Experimental results

compound & method & unit cell \\
\hline
Cu(NH3)6Br2 (Fm-3m, K2PtCl6 type) & experiment & a = 10.3 Å \\
EuTiO3 (cubic, doubled perovskite cell) & experiment & a = 7.81 Å \\
UO3 (α, hexagonal) & experiment & a = 3.963 Å, c = 4.16 Å \\
SrSiN2 (monoclinic P21/c) & experiment & a = 5.981 Å, b = 7.321 Å, c = 5.504 Å \\
La2GeS5 (monoclinic) & experiment & c = 12.702 Å \\
KGa(SO4)2(H2O)12 (alum) & experiment & a = 12.248 Å \\
Sn3P4S13 (orthorhombic) & experiment & a = 5.901 Å, b = 6.476 Å, c = 12.005 Å \\
Bi2Ga4O9 & experiment & a = 7.934 Å, b = 8.301 Å, c = 5.903 Å \\
SiC (P63mc, 2H (wurtzite)) & experiment & a = 3.08 Å, c = 5.05 Å \\
Gd2RuB6 (powder, Y2ReB6 type) & experiment & a = 9.232 Å, b = 11.584 Å, c = 3.69 Å \\
V5Ge3 (P63/mcm, D8_8 type, hot-pressed specimen with 40 at-% Ge) & experiment & a = 7.273 Å, c = 4.958 Å \\
(NH4)2WO2S2 (monoclinic) & experiment & a = 11.4 Å, b = 7.334 Å, c = 9.385 Å \\
FeBe5 (UNi5 type) & experiment & a = 5.884 Å \\
InFeCuO4 (R-3m, (1,1)-type) & experiment & a = 3.374 Å \\
In8.38Pb5Bi1.62S20 (monoclinic) & experiment & a = 27.065 Å, b = 3.882 Å, c = 15.683 Å \\
HgTlAsS3 (christite) & experiment & a = 6.113 Å, b = 16.188 Å, c = 6.111 Å \\